Values from experiment

- Gd2In (dilute 119Sn impurity in host; relative to room-temperature CaSnO3 source, for Sn, 5 K): isomer shift (experimental) 1.9 mm/s
- FeS2 (Pnnm, marcasite, relative to metallic iron; mineral in coal, for Fe, 298 K): isomer shift (experimental) 0.29 mm/s
- NdCo12B6 (against alpha-Fe foil, 18g site, doped with 0.5 wt% 57Fe, for Fe, 298 K): isomer shift (experimental) 0.02 mm/s
- CaLaBaCu2.94Fe0.06O7 (P4/mmm, relative to metallic Fe at RT; doublet F/C, Fe at Cu(2) site, for Fe, 298 K): isomer shift (experimental) 0.15 mm/s